Experimental results

[lab-measured] Zr (polycrystal, α, for Be): activation energy of diffusion = 31.9 kcal/mol
[lab-measured] Pb (chemical diffusion, 0.53 at% Tl, for Tl, 533 to 588 K): activation energy of diffusion = 24.6 kcal/mol
[lab-measured] Ni0.8732Ti0.1268 (polycrystal, for Ni, 1202 to 1501 K): activation energy of diffusion = 76.2 kcal/mol
[lab-measured] Ni (for Co, 1021 to 1465 K): activation energy of diffusion = 64.7 kcal/mol
[lab-measured] Te (for Te, in the basal plane, 573 to 673 K): activation energy of diffusion = 46.7 kcal/mol
[lab-measured] Ti (β, chemical diffusion, for N, 1173 to 1843 K): activation energy of diffusion = 33.8 kcal/mol
[lab-measured] SiO2 (amorphous, hydrogen gas diffusion, for H, 573 to 1273 K): activation energy of diffusion = 10.4 kcal/mol
[lab-measured] S (orthorhombic, for S, in the basal plane, 353 to 368 K): activation energy of diffusion = 51.4 kcal/mol
[lab-measured] Cr0.51Fe0.49 (for Cr, 1273 to 1548 K): activation energy of diffusion = 70 kcal/mol
[lab-measured] Fe (polycrystal, for C, 223 to 423 K): activation energy of diffusion = 19.8 kcal/mol
[lab-measured] V (for Co, 1298 to 2126 K): activation energy of diffusion = 70.45 kcal/mol
[lab-measured] Fe (Im-3m, polycrystal, α, for Mo, 1023 to 1148 K): activation energy of diffusion = 73 kcal/mol
[lab-measured] Zn0.998Cu0.002 (for Zn, along c): activation energy of diffusion = 19 kcal/mol
[lab-measured] Ti0.811Nb0.189 (intrinsic diffusion coefficient, for Nb): activation energy of diffusion = 42.3 kcal/mol
[lab-measured] Fe (bcc, interstitial, for N): activation energy of diffusion = 18 kcal/mol
[lab-measured] Pu (δ, chemical diffusion, 4.2-11.4 at% Zr, for Zr, 624 to 748 K): activation energy of diffusion = 20 kcal/mol